Laboratory data

compound, source, monoclinic angle β [°]
Pd2As (palladoarsenide), measured, 94
"NaCa2Mg5AlSi7O22F2 (fluor-edenite, 298 K)", measured, 104.83